[experimental] Cu3Sn (ε, orthorhombic): thermal conductivity = 0.704 W/(cm K)
[experimental] Pt0.8987Ir0.1013 (polycrystal, annealed): thermal conductivity = 0.3 W/(cm K)
[experimental] Y3Al5O12 (Nd-doped, 4.2e19 Nd per cm3, 298 K): thermal conductivity = 0.11 W/(cm K)
[experimental] LaB6 (approximate, nearly constant above 100 K, along [111], 100 to 200 K): thermal conductivity = 1.3 W/(cm K)